Experimental results

Q: What unit cell has been measured for PbFe12O19 (M-type hexagonal ferrite)?
A: a = 5.877 Å, c = 23.02 Å.

Task: give the experimental result for HfSe2 (hexagonal).
Answer: unit cell a = 3.745 Å, c = 6.16 Å

Task: give the experimental result for GdCoB4 (298 K).
Answer: unit cell b = 11.472 Å

Q: What unit cell has been measured for RbCd(NO2)3 (perovskite, cubic or pseudocubic cell)?
A: a = 5.375 Å.

Task: give the experimental result for Cu2ZnGeS4 (wurtz-stannite, 300 K).
Answer: unit cell a = 7.507 Å, b = 6.473 Å, c = 6.186 Å

Task: give the experimental result for Pu (Im-3m, ε, bcc, above 483 C).
Answer: unit cell a = 3.634 Å

Task: give the experimental result for Pd5Sb3 (P63/mmc, B8).
Answer: unit cell a = 4.44 Å, c = 5.77 Å

Task: give the experimental result for InN (P63mc, wurtzite, 298 K).
Answer: unit cell a = 3.54 Å

Q: What unit cell has been measured for Pr2O3 (P321, trigonal, La2O3 type)?
A: a = 3.86 Å, c = 6.024 Å.

Q: What unit cell has been measured for Al0.9637Zn0.0363 (298 K)?
A: a = 4.047 Å.

Task: give the experimental result for YVO4 (I41/amd, zircon).
Answer: unit cell a = 7.123 Å, c = 6.291 Å

Q: What unit cell has been measured for Gd2Fe17 (hexagonal)?
A: a = 8.496 Å, c = 8.345 Å.

Q: What unit cell has been measured for Nb3P (P42/n, Ti3P type)?
A: a = 10.128 Å, c = 5.089 Å.

Q: What unit cell has been measured for PbBi2S4 (galenobismutite)?
A: a = 11.802 Å, b = 14.569 Å, c = 4.076 Å.

Task: give the experimental result for Ni2MnSn (Fm-3m, D0_3).
Answer: unit cell a = 6.059 Å

Q: What unit cell has been measured for TcF6 (cubic, 283 K)?
A: a = 6.16 Å.

Q: What unit cell has been measured for CuFeO2 (R-3m, delafossite)?
A: a = 3.02 Å, c = 17.1 Å.

Task: give the experimental result for GdNi0.6Ge1.4 (P6/mmm, AlB2 type).
Answer: unit cell a = 4.101 Å, c = 4.053 Å

Task: give the experimental result for BaUF6 (P63/mmc, LaF3 type (tysonite)).
Answer: unit cell a = 4.273 Å, c = 7.471 Å

Task: give the experimental result for Pb0.95La0.05Zr0.54Ti0.46O3 (ceramic, tetragonal perovskite, doped 0.5 at% Gd2O3).
Answer: unit cell a = 4.102 Å, c = 4.174 Å

Q: What unit cell has been measured for Bi1.88Sr2.08Ca0.97Cu2.18O7.98?
A: a = 5.41 Å, b = 5.42 Å, c = 30.93 Å.

Q: What unit cell has been measured for Zr2SC (P63/mmc)?
A: a = 3.4 Å, c = 12.13 Å.

Task: give the experimental result for CaZn2(PO4)2(H2O)2 (parascholzite).
Answer: unit cell a = 17.186 Å, b = 7.413 Å, c = 6.663 Å

Q: What unit cell has been measured for Nd0.5Sr0.5MnO3 (orthorhombic perovskite)?
A: a = 5.431 Å, b = 7.625 Å, c = 5.477 Å.

Q: What unit cell has been measured for In?
A: a = 3.252 Å.

Task: give the experimental result for CdSnAs2 (F-43m, sphalerite, quenched from high temperature).
Answer: unit cell a = 6.051 Å

Q: What unit cell has been measured for YFe11TiC (I4/mmm, ThMn12 type)?
A: a = 8.57 Å.

Q: What unit cell has been measured for La(OH)2Cl (1s monoclinic)?
A: b = 3.966 Å.

Q: What unit cell has been measured for Ca8MgY(PO4)7 (R3c, powder, whitlockite-related, Eu-doped sample, hexagonal axes)?
A: a = 10.33 Å, c = 36.946 Å.

Q: What unit cell has been measured for YOCl (P4/nmm, PbFCl type)?
A: a = 3.89 Å, c = 6.59 Å.

Q: What unit cell has been measured for Be (Im-3m, β, bcc, 1523 K)?
A: a = 2.55 Å.

Q: What unit cell has been measured for Mn3Nb6O11 (P-3m1)?
A: a = 6.08 Å, c = 7.627 Å.